{"formula": "LiNbO3 (trigonal 3m)", "source": "experimental", "piezoelectric coefficient e22 [C/m²]": 2.5}
{"formula": "LiNbO3", "source": "experimental", "piezoelectric coefficient e22 [C/m²]": 2.4}